## POF3 (sublimation minus vaporisation heat, approximate)
Experimental results
heat of fusion: 15.06 kJ/mol

## Mg3(PO4)2 (enthalpy term of linear Gibbs energy of fusion)
Experimental results
heat of fusion: 121.3 kJ/mol

## BaSO4
Experimental results
heat of fusion: 40.58 kJ/mol

## As2O3 (cubic)
Experimental results
heat of fusion: 24.89 kJ/mol

## As2O3
Experimental results
heat of fusion: 16.73 kJ/mol

## Ga (A11)
Experimental results
heat of fusion: 5.6 kJ/mol

## H2O2 (solid)
Experimental results
heat of fusion: 12.5 kJ/mol

## Cl2 (solid)
Experimental results
heat of fusion: 6.76 kJ/mol

## Fe2SiO4 (fayalite)
Experimental results
heat of fusion: 92.2 kJ/mol

## Al
Experimental results
heat of fusion: 10.72 kJ/mol

## Pb (Fm-3m, fcc)
Experimental results
heat of fusion: 4.7739 kJ/mol

## PH3 (I)
Experimental results
heat of fusion: 1.131 kJ/mol

## Zn
Experimental results
heat of fusion: 7.322 kJ/mol

## Si (Fd-3m, A4)
Experimental results
heat of fusion: 50.2 kJ/mol

## CO2 (solid)
Experimental results
heat of fusion: 9.02 kJ/mol

## LaF3
Experimental results
heat of fusion: 50.2 kJ/mol

## Br2 (solid, at the melting point)
Experimental results
heat of fusion: 10.8 kJ/mol

## Ne (solid, isotope 20Ne)
Experimental results
heat of fusion: 0.331 kJ/mol

## Na2W2O7
Experimental results
heat of fusion: 72.6 kJ/mol

## Cr2O3
Experimental results
heat of fusion: 130 kJ/mol

## ZnSb (rhombic)
Experimental results
heat of fusion: 30.8 kJ/mol

## SiO2 (cristobalite)
Experimental results
heat of fusion: 8.787 kJ/mol

## H3PO2
Experimental results
heat of fusion: 10.04 kJ/mol

## Eu
Experimental results
heat of fusion: 9.222 kJ/mol